Values from experiment

compound & method & superconducting temperature [K] \\
\hline
TiO (Fm-3m, NaCl type) & experiment & 2 \\
Hg (solid) & experiment & 4.2 \\